Cs (298 K) | lab-measured | standard entropy 20 cal/(mol K)
Sb4O6 (Fd-3m, senarmontite, 298 K) | lab-measured | standard entropy 53 cal/(mol K)
Te (II, 298 K) | lab-measured | standard entropy 12 cal/(mol K)
Fe3C (298 K) | lab-measured | standard entropy 24 cal/(mol K)